Experimental results

Cu0.26WO3 (orthorhombic) by measurement -> unit cell a = 3.88 Å, b = 3.73 Å, c = 7.74 Å
InSb (cubic) by measurement -> unit cell a = 6.474 Å
H2 (P63/mmc, hcp, above 1.30 K) by measurement -> unit cell a = 3.761 Å, c = 6.105 Å
CsVCl3 (P63/mmc, CsNiCl3 type) by measurement -> unit cell a = 7.23 Å, c = 6.03 Å
TiTe2 (P-3m1, CdI2 type) by measurement -> unit cell a = 3.782 Å
Fe (Im-3m, δ (bcc), high-temperature phase) by measurement -> unit cell a = 2.93 Å
LaVO3 (tetragonal, tetragonal description) by measurement -> unit cell a = 5.535 Å, c = 7.83 Å
BaHf0.9Y0.1O3 (cubic perovskite, oxygen-deficient O3-y, 298 K) by measurement -> unit cell a = 4.18 Å
NiSi (MnP type) by measurement -> unit cell a = 5.63 Å, b = 5.19 Å, c = 3.35 Å
WC (hexagonal) by measurement -> unit cell a = 2.894 Å, c = 2.83 Å
Ni2PSn (T5, Ni2PSn type) by measurement -> unit cell c = 5.079 Å
Bi2Pt (β, hexagonal) by measurement -> unit cell c = 6.25 Å
Ca5C60 (Pa-3, sc) by measurement -> unit cell a = 14.01 Å
TaCoSi (Co2Si type) by measurement -> unit cell a = 6.2 Å, b = 3.65 Å, c = 7.037 Å
Ag3Ga (γ) by measurement -> unit cell a = 7.8 Å, c = 2.88 Å
Am (α, La type, 293 K) by measurement -> unit cell a = 3.468 Å, c = 11.24 Å
Eu2O3 (monoclinic B-type) by measurement -> unit cell a = 14.177 Å, b = 3.633 Å, c = 8.847 Å
Na6K2(Al6Si6O24)(SO4)(H2O)2 (pitiglianoite, hexagonal subcell, 298 K) by measurement -> unit cell a = 12.827 Å, c = 5.269 Å
Mg6Fe(CO3)(OH)13(H2O)4 (P63/mmc, brugnatellite) by measurement -> unit cell a = 5.48 Å, c = 16 Å
NH4NO3 (V) by measurement -> unit cell c = 9.81 Å
CuAl (η, monoclinic) by measurement -> unit cell a = 12.066 Å, b = 4.105 Å, c = 6.913 Å
Mg0.999Au0.001 (P63/mmc, hcp (A3), solid solution limit) by measurement -> unit cell a = 3.208 Å, c = 5.208 Å
Ca2SiO3(OH)2 (hillebrandite) by measurement -> unit cell b = 7.26 Å, c = 11.85 Å
Zn0.95Co0.05O (P63mc, film, wurtzite) by measurement -> unit cell a = 3.257 Å, c = 5.216 Å
Lu2.04S3 (powder, Sc2S3 type, composition from refined occupancies, mixed-phase powder) by measurement -> unit cell a = 10.774 Å, b = 7.705 Å, c = 22.873 Å
LaNiCo4 (P6/mmm, CaCu5 type) by measurement -> unit cell a = 5.085 Å, c = 3.988 Å
CaK2Ni(NO2)6 (Fm-3, K3Co(NO2)6 type) by measurement -> unit cell a = 10.34 Å
ThCu2 (P6/mmm, AlB2 type) by measurement -> unit cell a = 4.387 Å, c = 3.472 Å
NH4Al(SO4)2(H2O)12 (cubic, H4_13 type) by measurement -> unit cell a = 12.24 Å
Ba(Ni0.5W0.5)O3 ((NH4)3FeF6 type) by measurement -> unit cell a = 8.066 Å
I2 (A14) by measurement -> unit cell a = 7.25 Å, b = 9.772 Å, c = 4.774 Å
Pb2P2S6 (monoclinic) by measurement -> unit cell b = 7.445 Å